Reported measurements

SmH2 (Fm-3m, fluorite type) by measurement -> unit cell a = 5.376 Å
Na2ZrSi3O9(H2O)2 (gaidonnayite) by measurement -> unit cell a = 11.74 Å, b = 12.97 Å, c = 6.73 Å
Na7Ca(Al6Si6O24)(S5)Cl (bystrite) by measurement -> unit cell a = 12.853 Å
YMnO2.93 (P63cm, hexagonal, LuMnO3 type, prepared at 1400 °C, air-quenched) by measurement -> unit cell a = 6.137 Å, c = 11.41 Å
Ca3Sc2Ge3O12 (Ia-3d, garnet) by measurement -> unit cell a = 12.504 Å
Ba6Gd2Al4O15 (monoclinic) by measurement -> unit cell a = 18.389 Å, b = 5.939 Å, c = 7.903 Å
YPd3 (Pm-3m, AuCu3 I type (L1_2)) by measurement -> unit cell a = 4.074 Å
IrO2 (P42/mnm, rutile) by measurement -> unit cell a = 4.499 Å, c = 3.146 Å
S (orthorhombic, 298 K) by measurement -> unit cell a = 10.45 Å, b = 12.84 Å, c = 24.46 Å
Tl3AsS3 (R3m, ellisite, synthetic) by measurement -> unit cell a = 9.57 Å, c = 6.99 Å
PbNb2Se5 (orthorhombic) by measurement -> unit cell c = 37.37 Å
Al2O3 (R-3c, corundum (sapphire)) by measurement -> unit cell a = 4.748 Å, c = 12.99 Å
Ag3BO3 (R32) by measurement -> unit cell a = 9.873 Å, c = 3.381 Å
NaCaPO4 (powder, orthorhombic Pn21a, doped with 1 mol% Sm) by measurement -> unit cell a = 20.39 Å, b = 5.412 Å, c = 9.161 Å
CeFe10.8Ti1.2 (I4/mmm, ThMn12 type) by measurement -> unit cell a = 8.543 Å, c = 4.787 Å
ErRe2 (P63/mmc, MgZn2 type (C14)) by measurement -> unit cell a = 5.363 Å, c = 8.758 Å
Ag2MnSiSe4 (orthorhombic) by measurement -> unit cell c = 6.261 Å
CoS2 (Pa-3, pyrite) by measurement -> unit cell a = 5.523 Å
Cu5FeS4 (powder, cubic metastable bornite, slowly cooled, coexisting with chalcopyrite phases) by measurement -> unit cell a = 10.939 Å
La2CuO4 (orthorhombic, distorted K2NiF4 type, Abma setting, a > b) by measurement -> unit cell a = 5.406 Å, b = 5.37 Å, c = 13.15 Å
CdGa2Se4 (I-4) by measurement -> unit cell a = 5.74 Å
Rh2O3 (II, orthorhombic Pbna, 298 K) by measurement -> unit cell a = 5.169 Å
MoB (δ, tetragonal) by measurement -> unit cell a = 3.105 Å
Ba6Y2Al4O15 (monoclinic) by measurement -> unit cell b = 5.9 Å